- Re (hcp): Poisson's ratio (measured) 0.26
- W0.75Re0.25 (annealed, 296 K): Poisson's ratio (measured) 0.3
- Nd (hexagonal): Poisson's ratio (measured) 0.306
- Ti0.75Zr0.25NiSn (polycrystal, half-Heusler, hot-pressed): Poisson's ratio (measured) 0.268